Experiment gives Cu12Sb4S13 (tetrahedrite) a Vickers hardness of 351 kgf/mm².